Reported measurements

NaI by measurement -> Young's modulus 22 GPa
SiC (ceramic, pressureless sintered, density 3.10 g/cm3) by measurement -> Young's modulus 420 GPa
Si (melt-infiltrated phase in composite matrix) by measurement -> Young's modulus 165 GPa
AlN (ceramic, density 3.0 g/cm3) by measurement -> Young's modulus 320 GPa